Experimental results

[measured] Zn2AsO4(OH) (at 589 nm, adamite): birefringence = 0.049